Laboratory data

Measurements on Fe3O4 (below Verwey transition, calorimetric, 5 to 100 K) yield a Debye temperature of 550 K. By experiment, one obtains for CaWO4 (tetragonal, Hill average of single-crystal elastic constants, elastic, 295 K) a Debye temperature of 348 K. Measurements on SmS (black phase, calorimetric) yield a Debye temperature of 247 K. Measurements on Ge (calorimetric, 0 K) yield a Debye temperature of 374 K. Measurements on Ag (fcc, low-temperature limit, derived from elastic moduli, elastic) yield a Debye temperature of 226 K. By experiment, one obtains for Ti3Ir (Pm-3n, A15) a Debye temperature of 238 K. By experiment, one obtains for FeS2 (near 0 K, from T^3 law, calorimetric) a Debye temperature of 637 K. By experiment, one obtains for RbCl (low-temperature T^3 limit, calorimetric) a Debye temperature of 165 K. Measurements on RbBr (from specific heat between half and 1.5 times theta, calorimetric) yield a Debye temperature of 132 K. Measurements on CaAl2Si2 (P-3m1, CaAl2Si2 type, calorimetric) yield a Debye temperature of 390 K. By experiment, one obtains for W (from low-temperature T^3 heat capacity, calorimetric) a Debye temperature of 400 K. By experiment, one obtains for RbCl (measured at about half the Debye temperature) a Debye temperature of 165 K. By experiment, one obtains for Cu (Debye fit to specific heat over the temperature range, calorimetric, 14 to 773 K) a Debye temperature of 315 K. Measurements on Al (from elastic constants extrapolated to 0 K, elastic) yield a Debye temperature of 406 K. By experiment, one obtains for Si (approximate value) a Debye temperature of 630 K. By experiment, one obtains for C (amorphous, amorphous fullerite (collapsed C60), approximate; synthesized from C60 at high pressure and temperature, calorimetric) a Debye temperature of 1450 K. Measurements on Be (low-temperature limit, calorimetric, 0 K) yield a Debye temperature of 1390 K. By experiment, one obtains for Pr (determined at low temperature) a Debye temperature of 152 K. By experiment, one obtains for CaF2 (from specific heat between 1/2 and 3/4 of the Debye temperature, calorimetric) a Debye temperature of 474 K. Measurements on Fe (α, average of literature values from different methods) yield a Debye temperature of 418 K. By experiment, one obtains for HfMoNbTiZr (bcc) a Debye temperature of 263 K. Measurements on Fe (elastic, 300 K) yield a Debye temperature of 464 K. Measurements on Si (low-temperature limit) yield a Debye temperature of 652 K. Measurements on Ta (elastic, 0 K) yield a Debye temperature of 262 K.